Values from experiment

Yb2S3 (for Yb) | experimental | effective paramagnetic moment 4.28 μB
TbAl (for Tb) | experimental | effective paramagnetic moment 10.11 μB
TlCrSe2 (powder, for Cr) | experimental | effective paramagnetic moment 3.71 μB
K2W(OH)Cl5 (from susceptibility, for W) | experimental | effective paramagnetic moment 1.8 μB
EuNi2Ge2 (for Eu) | experimental | effective paramagnetic moment 7.7 μB
Gd2(SO4)3(H2O)8 (from room-temperature susceptibility, Curie law without Weiss constant, for Gd, 298 K) | experimental | effective paramagnetic moment 7.81 μB
CrCl3 (Curie-Weiss fit above about 100 K, for Cr) | experimental | effective paramagnetic moment 3.69 μB
CeNi2As2 (LT, for Ce) | experimental | effective paramagnetic moment 1.89 μB